Experimental results

ZrN (film, commercial PVD tool coating) by measurement -> nanoindentation hardness 20 GPa